{"formula": "Na6K2Al6Si6O24(SO4)(H2O)2 (P63, pitiglianoite)", "source": "experimental", "unit cell": "a = 22.12 Å, c = 5.22 Å"}
{"formula": "MgSiO3 (orthoenstatite)", "source": "experimental", "unit cell": "a = 18.23 Å, b = 8.82 Å, c = 5.18 Å"}
{"formula": "La5B4N9 (orthorhombic, 210 K)", "source": "experimental", "unit cell": "b = 12.61 Å, c = 7.68 Å"}
{"formula": "CaHAsO4(H2O)2 (pharmacolite)", "source": "experimental", "unit cell": "a = 6.01 Å, b = 15.43 Å, c = 6.3 Å"}
{"formula": "HfP2O7 (K6_1 type)", "source": "experimental", "unit cell": "a = 8.18 Å"}
{"formula": "Ca(Ca0.5Re0.5)O3 (orthorhombic)", "source": "experimental", "unit cell": "a = 5.67 Å, b = 8.05 Å, c = 5.78 Å"}
{"formula": "NaAlSiO4 (high-temperature nepheline, orthorhombic)", "source": "experimental", "unit cell": "a = 10.2 Å, b = 17.6 Å, c = 8.5 Å"}
{"formula": "Pb5(PO4)3F (apatite, synthetic)", "source": "experimental", "unit cell": "a = 9.76 Å, c = 7.3 Å"}
{"formula": "HBO2 (monoclinic β, P21/c setting, 183 K)", "source": "experimental", "unit cell": "a = 6.76 Å, b = 8.84 Å, c = 7.08 Å"}
{"formula": "Mg3ClB7O13 (F-43c, high boracite, high-temperature cubic form)", "source": "experimental", "unit cell": "a = 12.1 Å"}
{"formula": "TlOH (monoclinic)", "source": "experimental", "unit cell": "a = 21.2 Å, c = 5.95 Å"}
{"formula": "CaSe (Fm-3m, NaCl type)", "source": "experimental", "unit cell": "a = 5.92 Å"}
{"formula": "Bi4Ti3O12", "source": "experimental", "unit cell": "c = 32.8 Å"}
{"formula": "Lu5Si3 (P63/mcm, Mn5Si3 type)", "source": "experimental", "unit cell": "c = 6.13 Å"}
{"formula": "Cr7S8 (defect NiAs type, hP3.75)", "source": "experimental", "unit cell": "a = 3.46 Å, c = 5.76 Å"}
{"formula": "Sc5Ge3 (P63/mcm, hexagonal)", "source": "experimental", "unit cell": "a = 7.94 Å, c = 5.88 Å"}